{"formula": "Zn0.9911Ag0.0089 (for Ag, along c, 593 to 688 K)", "source": "measured", "activation energy of diffusion [kJ/mol]": 110.1}
{"formula": "Zr (α, for O)", "source": "measured", "activation energy of diffusion [kJ/mol]": 216.79}
{"formula": "Pr (for Cu, 1090 to 1190 K)", "source": "measured", "activation energy of diffusion [kJ/mol]": 74.5}
{"formula": "Al2O3 (higher-activation-energy branch, for O)", "source": "measured", "activation energy of diffusion [kJ/mol]": 636}
{"formula": "Cr (polycrystal, for Mo, 1373 to 1693 K)", "source": "measured", "activation energy of diffusion [kJ/mol]": 242.8}
{"formula": "UO2 (representative literature value, for O)", "source": "measured", "activation energy of diffusion [kJ/mol]": 123}
{"formula": "Mg (P63/mmc, hcp (A3), for Mg, in the basal plane, 733 to 900 K)", "source": "measured", "activation energy of diffusion [kJ/mol]": 136}
{"formula": "LiNbO3 (into X-cut crystal, for Er, along a, 1273 to 1373 K)", "source": "measured", "activation energy of diffusion [kJ/mol]": 289}
{"formula": "Pt (14.9 at.% Ni, for Ni, 1320 to 1670 K)", "source": "measured", "activation energy of diffusion [kJ/mol]": 181}
{"formula": "U0.5Zr0.5 (γ, chemical interdiffusion, for U-Zr, 1223 to 1348 K)", "source": "measured", "activation energy of diffusion [kJ/mol]": 124.4}
{"formula": "Ge (for Li)", "source": "measured", "activation energy of diffusion [kJ/mol]": 49}
{"formula": "CaO (for Ca, 1173 to 1913 K)", "source": "measured", "activation energy of diffusion [kJ/mol]": 338.6}
{"formula": "MgO (for Ca, 1183 to 1973 K)", "source": "measured", "activation energy of diffusion [kJ/mol]": 205.59}
{"formula": "Cu2O (for Ag, 1073 to 1273 K)", "source": "measured", "activation energy of diffusion [kJ/mol]": 118.36}
{"formula": "Fe0.5Pt0.5 (polycrystal, for Pt, 1053 to 1693 K)", "source": "measured", "activation energy of diffusion [kJ/mol]": 292.2}
{"formula": "Fe0.703Ni0.297 (polycrystal, for Fe, 1258 to 1578 K)", "source": "measured", "activation energy of diffusion [kJ/mol]": 305.7}